{"formula": "MnSn(OH)6 (Pn-3m, at 589 nm, wickmanite)", "source": "experimental", "refractive index": 1.705}
{"formula": "LiTaO3 (at 1200 nm, along c)", "source": "experimental", "refractive index": 2.1341}
{"formula": "CaSO4(H2O)2 (at 589 nm, alabaster, massive, single value)", "source": "experimental", "refractive index": 1.53}
{"formula": "NaMgF3 (Pnma, at 589 nm, neighborite, mean, nearly isotropic)", "source": "experimental", "refractive index": 1.364}